Experimental results

- Cu3(CO3)2(OH)2 (azurite): monoclinic angle β (lab-measured) 92.21 °
- Sr3Bi2(SeO3)6(H2O): monoclinic angle β (lab-measured) 92.299 °
- NaCr(SiO3)2 (ureyite (diopside type), 298 K): monoclinic angle β (lab-measured) 107.44 °
- Mg2B2O5 (suanite): monoclinic angle β (lab-measured) 104.3 °
- ScVTe2O8: monoclinic angle β (lab-measured) 93.4 °
- KInP2O7 (NaFeP2O7 (I) type): monoclinic angle β (lab-measured) 106.3 °
- AgAuS (petrovskaite): monoclinic angle β (lab-measured) 95.68 °
- Fe3(PO4)2(H2O)4 (ludlamite, P21/a setting): monoclinic angle β (lab-measured) 100.7 °
- Eu3Ga2As4 (monoclinic, 200 K): monoclinic angle β (lab-measured) 90.742 °
- Ca2Fe7O11 (powder): monoclinic angle β (lab-measured) 118 °
- BaAl2Si2O8 (paracelsian): monoclinic angle β (lab-measured) 90.01 °
- Cd2Zn(PO4)2 (graftonite): monoclinic angle β (lab-measured) 100.1 °
- ZrO2 (monoclinic): monoclinic angle β (lab-measured) 80.8 °
- K2Ca5(SO4)6(H2O) (goergeyite): monoclinic angle β (lab-measured) 113.2 °
- Al3(UO2)(PO4)3(OH)2(H2O)13 (moreauite, monoclinic): monoclinic angle β (lab-measured) 92 °
- CuP2: monoclinic angle β (lab-measured) 112.68 °